Sc2O3 (historical specific gravity, 1870s-1880s) by measurement -> density 3.9 g/cm³
SiO2 (crystalline, not amorphous) by measurement -> density 2.6 g/cm³
Mn3O4 by measurement -> density 4.8 g/cm³
Er2(SO4)3(H2O)8 by measurement -> density 3.2 g/cm³
K2S3O6 by measurement -> density 2.3 g/cm³
Al (printed as relative density) by measurement -> density 2.7 g/cm³
Pt (polycrystal, medium wire) by measurement -> density 21 g/cm³
V4Al23 by measurement -> density 3.1 g/cm³
Cu1.99Ag0.01Cd0.77Zn0.14Fe0.10SnS4 (I-42m, cernyite, calculated from X-ray cell, natural mineral) by measurement -> density 4.8 g/cm³
W (bcc) by measurement -> density 19 g/cm³
Ca10(PO4)6(OH)2 (ceramic, hydroxyapatite, sintered) by measurement -> density 3.2 g/cm³
MgO (periclase, cubic) by measurement -> density 3.6 g/cm³
KCl (273 K) by measurement -> density 2 g/cm³
Fe3Al (Fm-3m, D0_3) by measurement -> density 6.7 g/cm³
Ca3Cr2(SiO4)3 (uvarovite, natural gem, from specific gravity) by measurement -> density 3.8 g/cm³
EuB5.95C0.05 (Pm-3m, powder, CaB6 type) by measurement -> density 5 g/cm³
HgS by measurement -> density 8 g/cm³
RhB1.1 (approximate composition) by measurement -> density 9.5 g/cm³
Ca2(AlO2)4(SiO2)8(H2O)13 (chabazite, hydrated zeolite) by measurement -> density 2 g/cm³
B4C (ceramic, hot pressed, under 0.1% apparent porosity, minor secondary phases) by measurement -> density 2.5 g/cm³
PaBr4 (298 K) by measurement -> density 5.9 g/cm³
PbCrO4 (monoclinic) by measurement -> density 6.1 g/cm³
ScBr3 by measurement -> density 3.9 g/cm³
Zn12(UO2)Ca(CO3)3(OH)22(H2O)4 (znucalite, measured specific gravity) by measurement -> density 3 g/cm³